Laboratory data

According to lab measurements, ErRhSn (Fe2P type) has a Curie-Weiss temperature of -4 K.
In the laboratory, EuPdSn (Pnma, TiNiSi type) shows a Curie-Weiss temperature of 5 K.